Measured properties

Researchers measured LiCl and found that its valence band width is 4.5 eV.
When InSb (F-43m, zincblende, bottom edge of valence-band spectrum, uncorrected for broadening) is measured, the valence band width is 12 eV.
When ZnS (Γ1 valence band bottom to valence band top) is measured, the valence band width is 13.5 eV.
Researchers measured CdF2 (F 2p valence band) and found that its valence band width is 5.2 eV.